Experimental results

Experiment gives CaAlB3O7 (at 589 nm, johachidolite, middle principal value) a refractive index of 1.7.
Experiment gives CdO a refractive index of 2.3.
Experiments find that Al2(SO4)3(H2O)15 (at 589 nm, alunogen, middle principal value) has a refractive index of 1.5.
Experiments find that Al2O3 (R-3c, corundum, ruby gemstone) has a refractive index of 1.8.
Experiments find that Na4Al3Si3O12Cl (at 589 nm, sodalite) has a refractive index of 1.5.
Experiments find that H2O (at 486 nm, hexagonal ice, along c, 270 K) has a refractive index of 1.3.
Experiment gives YbF3 (at 589 nm, least principal value) a refractive index of 1.6.
Experiments find that C (at 546 nm, graphite, along c) has a refractive index of 1.8.
Experiments find that AgBr (mean over 0.45-30 um transparency range) has a refractive index of 2.2.
Experiment gives Be3Al2Si6O18 (at 589 nm, beryl, bluish crystal, in the basal plane) a refractive index of 1.6.
Experiments find that ZnCO3 (R-3c, at 589 nm, smithsonite, in the basal plane) has a refractive index of 1.9.
Experiment gives SbI3 (at 671 nm, hexagonal, along c) a refractive index of 2.4.